Measurements on CdS (P63mc, wurtzite, direct, A exciton) yield an exciton binding energy of 30.2 meV.

Measurements on ZnSe yield an exciton binding energy of 20.4 meV.

By experiment, one obtains for InP (F-43m, zincblende, 1.6 K) an exciton binding energy of 5.1 meV.

Measurements on ZnS (F-43m, zincblende) yield an exciton binding energy of 40 meV.

Measurements on GaN (hexagonal) yield an exciton binding energy of 28 meV.

By experiment, one obtains for CdS (approximate) an exciton binding energy of 30 meV.

By experiment, one obtains for GaN (film, A exciton, unstrained homoepitaxial layer) an exciton binding energy of 25 meV.

By experiment, one obtains for ZnS an exciton binding energy of 37 meV.

Measurements on GaP (low temperature; gap minus exciton gap) yield an exciton binding energy of 22 meV.

Measurements on ZnAl2Se4 (C exciton (deeper valence band V3), E||c, 10 K) yield an exciton binding energy of 91.8 meV.

Measurements on CsSnI3 (B-γ, black orthorhombic, approximate) yield an exciton binding energy of 18 meV.

Measurements on InP (F-43m, zincblende) yield an exciton binding energy of 4.8 meV.

Measurements on AgBr yield an exciton binding energy of 16 meV.

Measurements on ZnTe (Mott-Wannier exciton) yield an exciton binding energy of 13 meV.

Measurements on ZnO (bulk, typical value) yield an exciton binding energy of 60 meV.

By experiment, one obtains for ZnAl2Se4 (B exciton (second valence band), E perpendicular to c, 10 K) an exciton binding energy of 79.6 meV.

Measurements on Cu2O yield an exciton binding energy of 150 meV.

Measurements on GaN (free exciton, from thermal quenching fit) yield an exciton binding energy of 26.7 meV.

By experiment, one obtains for ZnS (approximate) an exciton binding energy of 40 meV.

By experiment, one obtains for ZnS (heavy-hole exciton, 1S, 10 K) an exciton binding energy of 38 meV.

Measurements on Si yield an exciton binding energy of 14.7 meV.

Measurements on C (Fd-3m, diamond, free exciton) yield an exciton binding energy of 80 meV.

Measurements on GaP (indirect exciton, X6 series, 4.2 K) yield an exciton binding energy of 19.5 meV.

By experiment, one obtains for GaN (P63mc, film, wurtzite, C exciton, grown on SiC) an exciton binding energy of 23 meV.